Reported measurements

Measurements on Cs3MnCl5 (I4/mcm, Cs3CoCl5 type, for Mn, 300 to 680 K) yield an effective paramagnetic moment of 5.85 μB.
By experiment, one obtains for MgAl0.4Mn1.6O4 (cubic spinel, for Mn) an effective paramagnetic moment of 4.77 μB.
Measurements on YbCuAl (P-62m, Fe2P type, high-temperature Curie-Weiss fit, up to 1000 K, for Yb) yield an effective paramagnetic moment of 4.3 μB.
Measurements on Gd2(SO4)3 (for Gd) yield an effective paramagnetic moment of 7.91 μB.
By experiment, one obtains for Ni (from Curie constant above Curie point, for Ni) an effective paramagnetic moment of 1.61 μB.
Measurements on TiF3 (for Ti, 300 K) yield an effective paramagnetic moment of 1.75 μB.
By experiment, one obtains for Pr2(SO4)3(H2O)8 (for Pr) an effective paramagnetic moment of 3.62 μB.
Measurements on TmAg2In (Fm-3m, L2_1 (Heusler), for Tm) yield an effective paramagnetic moment of 7.33 μB.
By experiment, one obtains for KO2 (IV, per O2- ion, Curie-Weiss fit, for O) an effective paramagnetic moment of 1.76 μB.
By experiment, one obtains for K3CuF6 (for Cu) an effective paramagnetic moment of 3.01 μB.
By experiment, one obtains for PdF2 (P42/mnm, rutile, for Pd, 298 K) an effective paramagnetic moment of 1.9 μB.
Measurements on Mn0.1Zn0.9F2 (P42/mnm, rutile, for Mn) yield an effective paramagnetic moment of 5.9 μB.
Measurements on CrSO4(H2O)6 (for Cr, 80 K) yield an effective paramagnetic moment of 4.8 μB.
By experiment, one obtains for Ba2NaOsO6 (Fm-3m, double perovskite, for Os) an effective paramagnetic moment of 0.6 μB.
Measurements on NdRhIn5 (tetragonal, for Nd, along [001]) yield an effective paramagnetic moment of 3.5 μB.
By experiment, one obtains for NiI2 (for Ni, 83 to 603 K) an effective paramagnetic moment of 3.25 μB.